Experimental results

## Ca3Al2SO4F8(OH)2(H2O)2 (creedite, greatest principal value)
Experimental results
refractive index: 1.485

## ZnO (film, at 632 nm, ALD at 125 °C)
Experimental results
refractive index: 1.98

## BeAl2O4 (at 589 nm, chrysoberyl, approximate, natural gem, least principal value)
Experimental results
refractive index: 1.746

## KCl (at 589 nm, cubic, 298 K)
Experimental results
refractive index: 1.4902